CaF2 (for F) | lab-measured | interstitial migration energy 0.92 eV
Mo (bcc, self-interstitial, stage I recovery after irradiation, for Mo) | lab-measured | interstitial migration energy 0.083 eV
Si (neutral charge state, approximate, for Si, 540 to 600 K) | lab-measured | interstitial migration energy 1.5 eV
BaF2 (Fm-3m, fluorite, for F) | lab-measured | interstitial migration energy 0.8 eV
Ag (for Ag) | lab-measured | interstitial migration energy 0.1 eV
BaF2 (Fm-3m, fluorite, for F) | lab-measured | interstitial migration energy 0.75 eV